Experimental results

Pr2O3 (298.15 K) | lab-measured | standard entropy 155.6 J/(mol K)
ZnBr2 (298 K) | lab-measured | standard entropy 138.5 J/(mol K)
Ag9GaS6 (298 K) | lab-measured | standard entropy 786.8 J/(mol K)
OsP2 (298 K) | lab-measured | standard entropy 84 J/(mol K)
HgS (F-43m, metacinnabar, 298 K) | lab-measured | standard entropy 88.85 J/(mol K)
CuS (hexagonal) | lab-measured | standard entropy 67 J/(mol K)
SiO2 (298 K) | lab-measured | standard entropy 41.8 J/(mol K)
La2O3 (α, 298 K) | lab-measured | standard entropy 128.03 J/(mol K)
Ag3AsSe3 (298 K) | lab-measured | standard entropy 310.7 J/(mol K)
Ca (α, 298 K) | lab-measured | standard entropy 41.62 J/(mol K)
KIO4 (I41/a, 298 K) | lab-measured | standard entropy 176 J/(mol K)
NaBr (298.15 K) | lab-measured | standard entropy 86.82 J/(mol K)
Ca10(PO4)6F2 (P63/m, fluorapatite, 298 K) | lab-measured | standard entropy 776 J/(mol K)
TlBr (298 K) | lab-measured | standard entropy 127.4 J/(mol K)
CsBr (298.15 K) | lab-measured | standard entropy 112.94 J/(mol K)
Na2Si2O5 (298 K) | lab-measured | standard entropy 164.4 J/(mol K)
CsNO3 (hexagonal) | lab-measured | standard entropy 146 J/(mol K)
As2S3 (P21/c, orpiment, 298.15 K) | lab-measured | standard entropy 163.6 J/(mol K)
CuO (C2/c, tenorite, 298 K) | lab-measured | standard entropy 43 J/(mol K)
LaNi5 (298.15 K) | lab-measured | standard entropy 213.29 J/(mol K)
TiO2 (P42/mnm, rutile, 298 K) | lab-measured | standard entropy 50.46 J/(mol K)
VC0.73 (298 K) | lab-measured | standard entropy 25 J/(mol K)
Li2S (Fm-3m, C1, 298.15 K) | lab-measured | standard entropy 62.76 J/(mol K)
Sb4O6 (solid II, 298 K) | lab-measured | standard entropy 220.9 J/(mol K)
AlPO4 (hexagonal, 298 K) | lab-measured | standard entropy 90.8 J/(mol K)
Cu2O (298 K) | lab-measured | standard entropy 93.09 J/(mol K)
Bi (298 K) | lab-measured | standard entropy 56.7 J/(mol K)
CuSe (β, 298 K) | lab-measured | standard entropy 68.9 J/(mol K)
NaAl3Si3O10(OH)2 (paragonite, disordered, 298 K) | lab-measured | standard entropy 295.8 J/(mol K)
Ca2SiO4 (β (larnite), 298.15 K) | lab-measured | standard entropy 127.6 J/(mol K)
PbF2 (beta, 298.15 K) | lab-measured | standard entropy 114.4 J/(mol K)
Pr (hexagonal) | lab-measured | standard entropy 74 J/(mol K)